formula	diffusion prefactor D0 (experimental) [cm²/s]
Fe (δ, for Ni, 1746 to 1767 K)	9.7
Ag (self-diffusion, for Ag)	0.3
Co (polycrystal, paramagnetic range, for Ni, 1409 to 1643 K)	0.4
NaCl (converted from measured mobility by Einstein relation, for Au)	0.2
Ti (Im-3m, β (bcc), high-temperature term of two-exponential fit, for Ti)	1.09
V (bcc, for V, 1823 to 2147 K)	26.81
Al (polycrystal, for Sm, 723 to 903 K)	3.45e-07
Au0.2Ni0.8 (for Au, 1123 to 1273 K)	1.1
Mg2SiO4 (olivine, M2 site, for Fe, 1173 to 1273 K)	0.011
Ti (for C, 1223 to 1923 K)	0.00318
Ti (low-energy term of two listed, for Cr, 1223 to 1873 K)	0.005
Nb0.08Ni0.92 (polycrystal, for Ni, 1303 to 1503 K)	0.2
(ZrO2)0.1(Y2O3)0.9 (polycrystal, 10.0 mol% ZrO2-doped Y2O3, from only two temperatures, oxygen pressure 150 Torr, for O, 1695 to 1876 K)	0.006
Fe (alpha (bcc), for C)	0.0062
Fe (Fm-3m, polycrystal, γ, for Pd, 1373 to 1573 K)	0.41
Mo (for H, 1173 to 1773 K)	0.01